Laboratory data

- Pb(Mg0.3333Nb0.6667)0.72Ti0.28O3 (along [001] poling axis, constant stress, multidomain, along [001], 298 K): static permittivity (measured) 5480
- FeSi2 (β): static permittivity (measured) 31